| compound | grain-boundary energy [J/m²], lab-measured |
|---|---|
| Cd (P63/mmc, polycrystal, hexagonal A3, average of general boundaries, Cd saturated with 0.25 wt.% Pb, in equilibrium with Cd-Pb eutectic liquid, 521 K) | 0.23933 |
| W | 1.07 |
| Cu (random high-angle grain boundary) | 0.623 |
| Sn (high-angle boundary) | 0.16 |